Values from experiment

As measured, CdTe is found to have a refractive index of 2.75. Cu(UO2)2(AsO4)2(H2O)8 (at 589 nm, metazeunerite, in the basal plane) was studied experimentally, and its refractive index equals 1.643. CaCO3 (R-3c, calcite, greatest principal value) was studied experimentally, and its refractive index equals 1.65. As measured, KBr (at 435.8 nm, 296 K) is found to have a refractive index of 1.5815. As measured, Fe3(OH)2Si4O10 (at 589 nm, minnesotaite, middle principal value) is found to have a refractive index of 1.618. As measured, KNbO3 (at 1500 nm, orthorhombic, least principal value, 295 K) is found to have a refractive index of 2.1029. As measured, CsYb(SO4)2(H2O)4 (P21/c, at 435 nm, greatest principal value) is found to have a refractive index of 1.564. Ni(ClO4)2(H2O)6 (at 589 nm, hexagonal, in the basal plane) was studied experimentally, and its refractive index equals 1.518. CaAl2Si2O8 (at 589 nm, orthorhombic, synthetic, least principal value) was studied experimentally, and its refractive index equals 1.553. LiNdP4O12 (monoclinic, along a) was studied experimentally, and its refractive index equals 1.59. As measured, KH2PO4 (at 600 nm, in the basal plane) is found to have a refractive index of 1.509. As measured, CaFeSi2O6 (at 589 nm, hedenbergite, least principal value) is found to have a refractive index of 1.727. (H3PO4)2(H2O) (P21/c, monoclinic, white light, middle principal value, 298 K) was studied experimentally, and its refractive index equals 1.492. As measured, Na4AlBeSi4O12Cl (at 589 nm, tugtupite, greatest principal value) is found to have a refractive index of 1.502. As measured, ZnSe (at 3000 nm, Kodak Irtran 4) is found to have a refractive index of 2.44. Cd2MgCl6(H2O)12 (at 589 nm, least principal value, 298 K) was studied experimentally, and its refractive index equals 1.49. As40Se60 (amorphous, film, at 632.8 nm, before light exposure) was studied experimentally, and its refractive index equals 3.031. ZrO2 (film, approximate, spray-pyrolysed film, nanocrystals in amorphous matrix) was studied experimentally, and its refractive index equals 2.12. SiO2 (P41212, at 589 nm, keatite, in the basal plane) was studied experimentally, and its refractive index equals 1.522. As measured, CaCO3 (Pnma, at 589 nm, aragonite, vibration parallel to b, greatest principal value) is found to have a refractive index of 1.686. As measured, Al2O3 (at 589 nm, corundum, greatest principal value) is found to have a refractive index of 1.769. Ca2Mn2(Si4O11(OH)2)(OH)2(H2O)2 (at 589 nm, ruizite, least principal value) was studied experimentally, and its refractive index equals 1.663. As measured, CdS (visible light, region of no absorption) is found to have a refractive index of 2.57. Te (4 to 8 um, approximate, in the basal plane) was studied experimentally, and its refractive index equals 4.9.